Values from experiment

Measurements on CaCr2O4 (for Cr, 290 to 560 K) yield an effective paramagnetic moment of 3.84 μB.

By experiment, one obtains for TmPd2Sn (Fm-3m, L2_1 (Heusler), for Tm) an effective paramagnetic moment of 7.4 μB.

By experiment, one obtains for Ni(NH3)6Br2 (from molar susceptibility, diamagnetic correction neglected, for Ni) an effective paramagnetic moment of 3.24 μB.

Measurements on NH4Fe(SO4)2(H2O)12 (for Fe) yield an effective paramagnetic moment of 5.8 μB.

By experiment, one obtains for UPd2(Al0.8Ga0.2)3 (high-temperature Curie-Weiss fit, for U, in the basal plane) an effective paramagnetic moment of 3 μB.

Measurements on Er2(SO4)3(H2O)8 (mean moment at 300 K, for Er, 300 K) yield an effective paramagnetic moment of 9.436 μB.

By experiment, one obtains for MnSO4 (for Mn) an effective paramagnetic moment of 5.83 μB.

Measurements on YbNi3Al9 (R32, ErNi3Al9 type, Curie-Weiss fit above 80 K, for Yb, along c) yield an effective paramagnetic moment of 4.65 μB.

By experiment, one obtains for RbReF6 (for Re, 300 K) an effective paramagnetic moment of 1.56 μB.

Measurements on NiBr2 (R-3m, CdCl2 type, for Ni, 298 K) yield an effective paramagnetic moment of 3 μB.

By experiment, one obtains for DyNiGe2 (Cmcm, CeNiSi2 type, for Dy) an effective paramagnetic moment of 10.96 μB.

By experiment, one obtains for Ce0.6Nd0.4Al2 (average over both rare-earth atoms) an effective paramagnetic moment of 2.97 μB.

By experiment, one obtains for Gd0.9Ir4Sb10.2Sn1.8 (Im-3, filled skutterudite, for Gd) an effective paramagnetic moment of 8.48 μB.

Measurements on Sm2(SO4)3(H2O)8 (from susceptibility at T, not Curie-Weiss fit, for Sm, 170 K) yield an effective paramagnetic moment of 1.26 μB.

By experiment, one obtains for KCr(SO4)2(H2O)12 (for Cr, 1.3 to 317 K) an effective paramagnetic moment of 3.85 μB.

By experiment, one obtains for Cs2AgF6 (Fm-3m, K2PtCl6 type, for Ag) an effective paramagnetic moment of 1.39 μB.

By experiment, one obtains for KCr(SO4)2(H2O)12 (for Cr) an effective paramagnetic moment of 3.9 μB.

Measurements on RbMnF5 (powder, corrected for diamagnetism, for Mn, 295 K) yield an effective paramagnetic moment of 3.9 μB.

Measurements on DyH3 (for Dy) yield an effective paramagnetic moment of 9.5 μB.

Measurements on HoPd2Si (Pnma, Fe3C type, for Ho) yield an effective paramagnetic moment of 10.53 μB.

By experiment, one obtains for Mn0.33NbS2 (P6322, for Mn) an effective paramagnetic moment of 4.68 μB.

Measurements on PrRu4As12 (Im-3, filled skutterudite, for Pr) yield an effective paramagnetic moment of 3.3 μB.

By experiment, one obtains for Cs2CoCl4 (room temperature measurement only, for Co, 298 K) an effective paramagnetic moment of 4.71 μB.

Measurements on La0.6Sr1.4CoO4 (powder, K2NiF4 type, Curie-Weiss fit below 500 K, for Co) yield an effective paramagnetic moment of 2.95 μB.

By experiment, one obtains for BaCo2P2 (I4/mmm, ThCr2Si2 type, Curie-Weiss fit 200-300 K, for Co, along a) an effective paramagnetic moment of 1.67 μB.

By experiment, one obtains for Mn3O4 (I41/amd, hausmannite, approximate Curie-Weiss fit at high temperature, for Mn) an effective paramagnetic moment of 5.27 μB.

By experiment, one obtains for PuBi (for Pu) an effective paramagnetic moment of 0.8 μB.

Measurements on Na2Cr(SO4)2(H2O)2 (for Cr, 90 K) yield an effective paramagnetic moment of 4.86 μB.

Measurements on Mn2V2O7 (for Mn) yield an effective paramagnetic moment of 5.56 μB.

Measurements on PrRu4P12 (Im-3, filled skutterudite, for Pr) yield an effective paramagnetic moment of 3.84 μB.

Measurements on TbP (for Tb) yield an effective paramagnetic moment of 9.28 μB.

By experiment, one obtains for Er2(SO4)3(H2O)8 (from room-temperature susceptibility, Curie law without Weiss constant, for Er, 298 K) an effective paramagnetic moment of 9.6 μB.